Laboratory data

Researchers measured CdTe (F-43m, film, zinc blende, direct, approximate, optical transmission, 298 K) and found that its optical gap is 1.4 eV. Researchers measured TeO2 (amorphous, bulk glass) and found that its optical gap is 3.79 eV.